| formula | monoclinic angle β [°], experimental |
|---|---|
| TbP5O14 (type II) | 91.31 |